Experiment gives Na2PtCl4(H2O)4 a melting point of 100 °C. Experiments find that Mg2Al4Si5O18 (cordierite, incongruent) has a melting point of 1470 °C. Experiments find that UO2 has a melting point of 2847 °C. Experiments find that K2LaCl5 (congruent) has a melting point of 645 °C. Experiment gives GeBi3Te4 (trigonal, incongruent) a melting point of 563 °C. Experiments find that W has a melting point of 3396 °C. Experiments find that Na2CdCl4 (incongruent) has a melting point of 425 °C. Experiment gives NiFe2O4 (with decomposition) a melting point of 1660 °C. Experiment gives CsSnBr3 a melting point of 440 °C. Experiment gives B a melting point of 2078 °C. Experiment gives SF4 a melting point of -121 °C. Experiment gives Mg3Hg (incongruent, approximate) a melting point of 508 °C.